Values from experiment

formula, source, electron affinity [eV]
"Kr (solid, near triple point)", lab-measured, 0.3
"Si (heavily doped n-type, approximate)", lab-measured, 4
"Ge (Fd-3m, diamond, 300 K)", lab-measured, 4.1
InP, lab-measured, 4.37
"GaP (F-43m, zincblende, 298 K)", lab-measured, 3.8
ZnSe (300 K), lab-measured, 4.09
"Kr (solid, from V0, the conduction band bottom relative to vacuum)", lab-measured, 0.3
"GaAs ((110) face, cleaved surface)", lab-measured, 4.05